Ce | experimental | heat capacity 29.9 J/(mol K)
SnO (298 K) | experimental | heat capacity 44.3 J/(mol K)
Ni (fcc, 273 to 373 K) | experimental | heat capacity 26.4 J/(mol K)
Mo (from polynomial fit to data, 298.15 K) | experimental | heat capacity 24.107 J/(mol K)
Ga2O3 (β, Sn-doped, 298 K) | experimental | heat capacity 93.5 J/(mol K)
BaTiO3 (ceramic) | experimental | heat capacity 116 J/(mol K)
HgO (red, 298 K) | experimental | heat capacity 45.7 J/(mol K)
Cu | experimental | heat capacity 26.1 J/(mol K)
Fe (293 K) | experimental | heat capacity 25.01 J/(mol K)
GaAs (300 K) | experimental | heat capacity 46.2 J/(mol K)
Gd (hexagonal, 273 K) | experimental | heat capacity 46.8 J/(mol K)
U (mean over 0-100 C, 273 to 373 K) | experimental | heat capacity 28.6 J/(mol K)
Cs (298 K) | experimental | heat capacity 32 J/(mol K)
HgSe (α, 298.15 K) | experimental | heat capacity 55.15 J/(mol K)
Co (273 K) | experimental | heat capacity 25.22 J/(mol K)
TiSi2 (298 K) | experimental | heat capacity 65.49 J/(mol K)
Ti (α, 298 K) | experimental | heat capacity 25.02 J/(mol K)
CrI2 (Cmcm, 298.15 K) | experimental | heat capacity 73.7 J/(mol K)
NH4Br (solid, 298 K) | experimental | heat capacity 96 J/(mol K)
Cu | experimental | heat capacity 23.9 J/(mol K)
Ru (hexagonal, 298 K) | experimental | heat capacity 24.1 J/(mol K)
CaCl2 (solidified from melt, 296 to 372 K) | experimental | heat capacity 76.26 J/(mol K)
SiC (F-43m, 3C) | experimental | heat capacity 25.6 J/(mol K)
Er (298 K) | experimental | heat capacity 27.9 J/(mol K)
Na2B4O7(H2O)10 (298 K) | experimental | heat capacity 615.3 J/(mol K)
CaO (300 K) | experimental | heat capacity 42.18 J/(mol K)
Na2HPO4(H2O)12 | experimental | heat capacity 546 J/(mol K)
P (white, 293 K) | experimental | heat capacity 22.9 J/(mol K)
Rh (listed as c_v, 293 K) | experimental | heat capacity 25.5 J/(mol K)
ZrB2 (P6/mmm, AlB2 type, 298 K) | experimental | heat capacity 48.37 J/(mol K)
Si (Fd-3m, diamond, labelled c_v, 300 K) | experimental | heat capacity 20 J/(mol K)
Ca (α, 298.15 K) | experimental | heat capacity 25.31 J/(mol K)